Experimental results

Experiment gives CaF2 (from single-crystal elastic constants, 293 K) a bulk modulus of 83.9 GPa.

Experiment gives Na2SO4 (thenardite, adiabatic, 298 K) a bulk modulus of 43.4 GPa.

Experiments find that AlN (6-coordinate, high-pressure phase) has a bulk modulus of 253 GPa.

Experiments find that KCl (cubic, from single-crystal elastic constants, 295 K) has a bulk modulus of 18.2 GPa.

Experiment gives CsF (Fm-3m, NaCl structure, adiabatic, 298 K) a bulk modulus of 23.5 GPa.

Experiments find that Fe (Im-3m, α (bcc)) has a bulk modulus of 170.3 GPa.

Experiment gives C (polycrystal, cubic, 293 K) a bulk modulus of 416 GPa.

Experiments find that Er (P63/mmc, hcp, 300 K) has a bulk modulus of 44.4 GPa.

Experiments find that MgO (Fm-3m, polycrystal, periclase, adiabatic, polycrystalline average, 298 K) has a bulk modulus of 164 GPa.

Experiment gives Mo (measurement temperature between 1 and 300 K) a bulk modulus of 272.5 GPa.

Experiment gives NaCl0.495Br0.505 (Fm-3m, rock salt, isothermal, from single-crystal elastic constants, 300 K) a bulk modulus of 21.28 GPa.

Experiment gives MgCO3 (R-3c, calcite type, adiabatic, Hill average of single-crystal stiffnesses, 298 K) a bulk modulus of 113.8 GPa.